## Si (acceptor, ground-state ionization energy, for Ga)
Experimental results
defect level above the valence band: 74.16 meV

## ZnO (film, acceptor, P on O site, from thermal quenching of acceptor-bound exciton peak, for P)
Experimental results
defect level above the valence band: 125 meV

## GaN (acceptor, lower Mg doping, one of two Mg-related levels, for Mg)
Experimental results
defect level above the valence band: 124 meV

## GaAs (film, shallow acceptor, approximate value, for C, 1.6 K)
Experimental results
defect level above the valence band: 26 meV

## CuInSe2 (acceptor, Cu-rich material, for Cu on In antisite)
Experimental results
defect level above the valence band: 30 meV

## ZnTe (acceptor, for Cu)
Experimental results
defect level above the valence band: 150 meV

## GaAs (acceptor, for Cd)
Experimental results
defect level above the valence band: 34.4 meV

## In0.53Ga0.47As (shallow acceptor, approximate value, for Be)
Experimental results
defect level above the valence band: 27 meV

## Si (substitutional acceptor, 0/-, for Al)
Experimental results
defect level above the valence band: 68 meV

## GaAs (acceptor, for Ge)
Experimental results
defect level above the valence band: 41.2 meV

## Ge (substitutional acceptor, 0/-, for Al)
Experimental results
defect level above the valence band: 11.1 meV

## C (Fd-3m, diamond, acceptor, type IIb, for B)
Experimental results
defect level above the valence band: 368.5 meV

## Si (for Cr-B pair)
Experimental results
defect level above the valence band: 290 meV

## ZnSe (acceptor, for N)
Experimental results
defect level above the valence band: 120 meV

## GaAs (acceptor, for Ge)
Experimental results
defect level above the valence band: 38 meV

## GaAs (acceptor, Ga site, for Mn)
Experimental results
defect level above the valence band: 113 meV

## SiC (acceptor, shallowest reported value, approximate, polytype not restated (4H discussed), for Al)
Experimental results
defect level above the valence band: 190 meV

## ZnO (film, acceptor, N-implanted and annealed, from thermal quenching of acceptor-bound exciton peak, approximate, for N)
Experimental results
defect level above the valence band: 118 meV

## GaAs (acceptor, As site, for Si)
Experimental results
defect level above the valence band: 30 meV

## GaAs (acceptor ionization energy, for Ge)
Experimental results
defect level above the valence band: 40 meV

## InSb (shallow acceptor, ground state, zero-field intercept, for Cd)
Experimental results
defect level above the valence band: 8.1 meV

## SiC (F-43m, 3C, acceptor, for Ga, 4 K)
Experimental results
defect level above the valence band: 343 meV

## GaN (acceptor, Mg-related A1 state, shallow effective-mass-like, for Mg)
Experimental results
defect level above the valence band: 225 meV

## Cu2ZnSnS4 (acceptor, (-/0), assignment by comparison with theory, for Cu on Zn antisite)
Experimental results
defect level above the valence band: 113 meV